Values from experiment

Experiment gives Ti0.47Al0.53 (γ, for Ti) an activation energy of diffusion of 2.6 eV. Experiments find that AlSb (from AlSb growth between Al and Sb layers, for Al) has an activation energy of diffusion of 1.8 eV. Experiment gives Au (for Fe, 1027 to 1221 K) an activation energy of diffusion of 1.81 eV. Experiment gives Si (intrinsic, positive vacancy term, for Si) an activation energy of diffusion of 5.09 eV. Experiment gives Hg0.8Cd0.2Te (fast component, high Hg pressure, interstitial mechanism, at fixed Hg pressure, for Hg, 673 to 763 K) an activation energy of diffusion of 0.54 eV. Experiments find that Si (vacancy diffusion, for Al) has an activation energy of diffusion of 3.47 eV. Experiments find that Si (interstitial O, for O, 603 to 1523 K) has an activation energy of diffusion of 2.54 eV. Experiment gives Si (for As) an activation energy of diffusion of 4.38 eV.